- K2CrO4 (293 K): static permittivity (measured) 7.3
- Ba6Nb4TiO18 (ceramic, microwave frequency): static permittivity (measured) 44.9
- SiO2 (quartz): static permittivity (measured) 4.52
- Al2O3 (ceramic, 99% alumina, at 10 GHz, 773 K): static permittivity (measured) 9.86
- KBrO3 (at 2 MHz, 298 K): static permittivity (measured) 7.3
- CaF2 (Fm-3m, fluorite, 303 K): static permittivity (measured) 6.64
- C (Fd-3m, diamond, at 0-3 kHz, 300 K): static permittivity (measured) 5.58
- Al2O3 (ceramic, approximate): static permittivity (measured) 9.3
- CaCO3 (aragonite, along a, 298 K): static permittivity (measured) 9.1
- Ba2Ti9O20 (ceramic, at microwave (GHz) frequencies): static permittivity (measured) 40
- SiO2 (quartz, ST-cut substrate): static permittivity (measured) 4.5
- Ba4La2.4258Sm6.531Bi0.3732Ti18O54 (pseudo-tungsten-bronze, at microwave frequency): static permittivity (measured) 88.4